Reported measurements

Cs2MnBr4(H2O)2 (P-1) | measured | magnetic order antiferromagnetic